Laboratory data

CsCl (for Xe, 620 to 740 K) | experimental | activation energy of diffusion 86.6 kJ/mol